composition, source, diffusion coefficient [cm²/s]
"CoO (self-diffusion, Co-deficient, O2 pressure 111.458 hPa, for Co, 1273 K)", experimental, 1.4e-09
"Zn0.103Mn0.018Cu0.879 (fcc, main ternary interdiffusion coefficient, Cu solvent-fixed frame, for Zn, 1123 K)", experimental, 1.82e-09
"Pb (for Au, 573 K)", experimental, 1.5e-06
"Na0.9962K0.0038 (polycrystal, for Na, 323 K)", experimental, 2.39e-08
"La0.6Sr0.4Co0.8Ni0.2O3 (tracer, oxygen-deficient (3-delta), pO2 70 kPa, for O, 1173 K)", experimental, 4e-07
"Fe2MnO4 (spinel, self-diffusion, in air, for Fe, 1593 K)", experimental, 7.3e-09
"Co0.937Fe2.063O4 (self-diffusion, depends on oxygen pressure, for Co, 1453 K)", experimental, 1.1e-10
"Ti (Im-3m, β, for Ti, 1333.15 K)", experimental, 3.08e-09
"PbI2 (for Pb, 387 K)", experimental, 7.3e-17
"Fe0.62Mn0.38 (γ, intrinsic (partial) diffusion coefficient, for Mn, 1363 K)", experimental, 1.55e-11
"Sn (β, for Cu, along c, 398 K)", experimental, 6.4e-06
"La2Ni0.8Co0.2O4 (Ruddlesden-Popper, tracer diffusion coefficient D*, for O, 1073 K)", experimental, 9.8e-08
"Al (for Si, 773 K)", experimental, 9.85e-10
"Cu (fcc, for Cu, 1273 K)", experimental, 2e-09
"V37.5Zr7.5Ti55 (ternary interdiffusion, main coefficient, Ti as solvent, solvent-fixed frame, for V, 1073 K)", experimental, 1.6e-11
"SiC (effective, slow branch, for Be, 2073 K)", experimental, 3e-12
"MoO3 (film, CVD at 200 C, precursor/O2 ratio 1/28, annealed at 400 C, for Li)", experimental, 6.76e-12
"Ni (for Fe, 1473 K)", experimental, 2.4e-10
"Si (approximate value, for Ca, 1373 K)", experimental, 6e-14
"Cu (self-diffusion, Cu-64, for Cu, 1303 K)", experimental, 2.8e-09
"Cu1.925Te (chemical diffusion coefficient, for Cu, 673 K)", experimental, 0.00044
"Ge (interstitial diffusivity, for Ag, 983 K)", experimental, 2e-06
"Ni (volume self-diffusion at 0.9 of melting point, for Ni, 1553 K)", experimental, 4.5e-10
"Si (for Ru, 1373 K)", experimental, 5e-06
"Cu0.131Ag0.340Au0.529 (ternary interdiffusion, main coefficient, Au as solvent, for Cu, 998 K)", experimental, 1e-10
"Ni (hydrogen from H2 gas, dilute, for H, 358 K)", experimental, 1.16e-08
"Cu0.991In0.009 (intrinsic diffusion coefficient, for Cu, 1089 K)", experimental, 4.4e-10
"Co0.66Fe2.34O4 (spinel, self-diffusion, for Fe, 1453 K)", experimental, 2.5e-09
"CdS (for Zn, 1373 K)", experimental, 5e-12
"CdTe (deuterium, fast component, doped with P, As, Si or In, near minimum total pressure, approximate, for D, 773 K)", experimental, 2e-13
"CdTe (interdiffusion, chalcogen saturated, extrapolated to pure compound, for Se, 823 K)", experimental, 3e-12
"Si (approximate value, for Si, 1429 K)", experimental, 7e-15